By experiment, one obtains for Bi4Ti2.965(Cu0.3333Sb0.6667)0.035O12 (ceramic, at 100 kHz, 298 K) a static permittivity of 120.
Measurements on Ta2O5 (film, RF magnetron sputtered from Ta2O5 target with reactive gas) yield a static permittivity of 22.6.
By experiment, one obtains for CdTe (constant stress) a static permittivity of 11.
Measurements on NaClO3 (NaClO3 structure, 298 K) yield a static permittivity of 5.8.